Researchers measured SiO2 and found that its melting point is 1700 °C.
When KCeF4 (incongruent) is measured, the melting point is 788 °C.
When BeF2 is measured, the melting point is 552 °C.
When NaAlSi3O8 (triclinic albite) is measured, the melting point is 1100 °C.
When La(NO3)3(H2O)6 (α, congruent, hexahydrate) is measured, the melting point is 65 °C.
Researchers measured P4N4Cl8 (cyclic tetramer) and found that its melting point is 124 °C.
When PbGeS3 is measured, the melting point is 593 °C.
When ClF (solid) is measured, the melting point is -156 °C.
Researchers measured Te (hexagonal, 300 K) and found that its melting point is 455 °C.
Researchers measured FeGe2 (incongruent) and found that its melting point is 840 °C.
Researchers measured NaBF4 and found that its melting point is 408 °C.
When KAlSi3O8 (potash feldspar, incongruent) is measured, the melting point is 1150 °C.
Researchers measured HgI2 and found that its melting point is 253 °C.
When V2C is measured, the melting point is 2160 °C.
When MoAl5 (incongruent) is measured, the melting point is 900 °C.
Researchers measured YBr3 and found that its melting point is 913 °C.